Laboratory data

Experiments find that Pr (α, hexagonal, enthalpy of sublimation) has a cohesive energy of 355.6 kJ/mol.
Experiment gives Sb (atomization enthalpy at 298 K, 298 K) a cohesive energy of 268.2 kJ/mol.